formula & method & density [g/cm³] \\
\hline
TlBr (298 K) & experiment & 7.5 \\
Mg2TiO4 (cubic) & experiment & 3.5 \\